By experiment, one obtains for La (hexagonal) a work function of 3.3 eV.
By experiment, one obtains for W (Richardson-Dushman fit) a work function of 4.5 eV.
By experiment, one obtains for Si ((001) face, p-type, clean 2x1 surface before oxidation, 571 K) a work function of 5.2 eV.
By experiment, one obtains for Ba (average of literature values) a work function of 2.5 eV.
Measurements on HfB2 yield a work function of 3.5 eV.
Measurements on Ta ((111) face, linear temperature fit extrapolated to 0 K) yield a work function of 4 eV.
By experiment, one obtains for Nb (mean of literature values) a work function of 4 eV.
By experiment, one obtains for BaO a work function of 1.6 eV.
By experiment, one obtains for Tl a work function of 3.6 eV.
By experiment, one obtains for K (Im-3m, film, (110) face, bcc, deposited on W(110), face not verified) a work function of 2.5 eV.
By experiment, one obtains for W (Richardson work function from emission slope) a work function of 4.5 eV.